Values from experiment

composition & method & diffusion prefactor D0 [cm²/s] \\
\hline
Ti (β, low-temperature term of two-exponential fit, for Ni, 1200 to 1900 K) & experiment & 0.017 \\
U (gamma, dilute limit, gamma range, for Cr) & experiment & 0.002 \\
Fe0.989Mn0.011 (for Fe, 1263 to 1513 K) & experiment & 0.09 \\
Fe (Im-3m, α (A2), representative literature value, for Fe) & experiment & 2 \\
Al (chemical diffusion from 0.5 at.% Si alloy, for Si, 738 to 810 K) & experiment & 0.9 \\
SiO2 (amorphous, film, implanted source, for As) & experiment & 67 \\
GaAs (for Cd, 1073 to 1373 K) & experiment & 0.0013 \\
Cu (for S, 1023 to 1273 K) & experiment & 23 \\
Ge (for Li, 1023 to 1173 K) & experiment & 0.0013 \\
Ag0.508Au0.492 (for Au, 1033 to 1243 K) & experiment & 0.12 \\
Sn (I41/amd, white tin, for Au, along a) & experiment & 0.16 \\
U (Im-3m, γ (bcc), high-temperature linear part of Arrhenius plot, for Nb) & experiment & 0.049 \\